Laboratory data

formula	static permittivity (measured)
Sr6Nb4TiO18 (ceramic, microwave)	46.2
MgAl2O4 (Fd-3m, spinel, at 35 GHz, 296 K)	9.19
BeO (P63mc, ceramic, wurtzite, at 1 MHz, 99.5% purity)	7
Ba0.64Sr0.36TiO3 (film, at 200 Hz, 3 um thick)	594
AgGaS2 (I-42d, in the basal plane, 300 K)	8.51
LiF (ceramic, microwave frequency, cold sintered and heat treated, highest value)	8.45
I (orthorhombic, along b, 298 K)	3
AlN (ceramic, at 8.5 GHz, hot-pressed, 1073 K)	8.77
BeO (ceramic, at 1 MHz, 99.5% purity, 573 K)	6.8
CaLi0.3333Nb0.6667O3 (ceramic, microwave frequency, oxygen-deficient)	30
SiO2 (amorphous, fused silica, at 100 MHz, 298 K)	3.78
Ba4LaTiNb3O15 (ceramic, at 4.47 GHz)	52
CsH3(SeO3)2 (triclinic, along c, 298 K)	30
YScO3 (film)	17
CuBr (F-43m, zincblende, at 3 MHz)	8
Ge (at 300 GHz, partly sample-dependent)	15.9
Sn (Fd-3m, α, diamond)	24
Ca10(PO4)6(OH)2 (film, hydroxyapatite, at 1 MHz, pulsed laser deposited, 298 K)	5.7
Pb0.92La0.08(Zr0.6Ti0.4)0.98O3 (ceramic, microwave sintered at 1150 C, 1.2 um grains)	2100
HfO2 (film, approximate value, gate dielectric)	25
PbNi0.1667Nb0.3333Ti0.35Zr0.15O3 (ceramic, at 1 kHz)	5540
HfO2 (film, approximate; 3-8 nm film on Ge by atomic oxygen beam deposition)	25
BaTi0.92Ga0.08O2.96 (ceramic, at 5.5 GHz)	74
BN (film, at 1 kHz, deposited on Cu, 523 K)	4.4